Values from experiment

Researchers measured MnO (AF rB1 (rhombohedrally distorted B1), B1 cell, distortion neglected) and found that its unit cell is a = 4.435 Å.